{"formula": "P (white, enthalpy of atomisation at 298.15 K, 298.15 K)", "source": "measured", "cohesive energy [kcal/mol]": 75.18}
{"formula": "B (enthalpy of atomisation at 298 K, 298 K)", "source": "measured", "cohesive energy [kcal/mol]": 132.6}
{"formula": "Be (heat of atomization)", "source": "measured", "cohesive energy [kcal/mol]": 78.3}
{"formula": "W (Im-3m, bcc, enthalpy of atomization)", "source": "measured", "cohesive energy [kcal/mol]": 203.1}
{"formula": "NaI (experimental atomization energy per formula unit)", "source": "measured", "cohesive energy [kcal/mol]": 120.2}
{"formula": "V (bcc, heat of sublimation)", "source": "measured", "cohesive energy [kcal/mol]": 123}
{"formula": "Rb (atomisation enthalpy at 300 K, 300 K)", "source": "measured", "cohesive energy [kcal/mol]": 20}
{"formula": "NaI", "source": "measured", "cohesive energy [kcal/mol]": 120.2}
{"formula": "Y (hcp, heat of sublimation at 25 C, 298 K)", "source": "measured", "cohesive energy [kcal/mol]": 101.5}
{"formula": "Mg (heat of atomisation)", "source": "measured", "cohesive energy [kcal/mol]": 35.6}
{"formula": "Nb (298 K)", "source": "measured", "cohesive energy [kcal/mol]": 175}
{"formula": "Cu (enthalpy of formation of gaseous atoms, 298 K)", "source": "measured", "cohesive energy [kcal/mol]": 81.1}